{"formula": "Ta (worked metal)", "source": "measured", "density [g/cm³]": 16.6}
{"formula": "KAlSi3O8 (P-1, microcline, amazonite variety, from specific gravity)", "source": "measured", "density [g/cm³]": 2.56}